Values from experiment

According to lab measurements, Pb5Sn3Sb2S14 (P-1, at 640 nm, franckeite, R2, higher of two polarisations) has a reflectance of 36 %.
In the laboratory, Cu2FeSnS4 (at 700 nm, stannite, minimum) shows a reflectance of 26 %.
According to lab measurements, PbSO4 (at 22000 nm, anglesite, middle principal value) has a reflectance of 9.5 %.
According to lab measurements, FeS2 (Pa-3, at 700 nm, pyrite, specimen b) has a reflectance of 56 %.